{"formula": "NaB5O8(H2O)5 (C2/c, at 589 nm, sborgite, least principal value)", "source": "lab-measured", "refractive index": 1.431}
{"formula": "Mg3(PO4)2(H2O)8 (at 589 nm, bobierrite)", "source": "lab-measured", "refractive index": 1.5}
{"formula": "LiNbO3 (at 1064 nm, congruent composition, along c)", "source": "lab-measured", "refractive index": 2.156}
{"formula": "C (Fd-3m, at 650 nm, diamond, 293 K)", "source": "lab-measured", "refractive index": 2.4}
{"formula": "Ba2NaNb5O15 (Cmm2, at 632.8 nm, orthorhombic tungsten bronze, middle principal value, 303 K)", "source": "lab-measured", "refractive index": 2.3205}
{"formula": "LiNbO3 (at 1060 nm, along c, 293 K)", "source": "lab-measured", "refractive index": 2.16}
{"formula": "Gd3Sc2Ga3O12 (Ia-3d, at 1060 nm, garnet, Cr and Nd co-doped laser crystal)", "source": "lab-measured", "refractive index": 1.942}
{"formula": "LiI (at 470 nm, 6Li isotope, Eu-doped scintillator)", "source": "lab-measured", "refractive index": 1.96}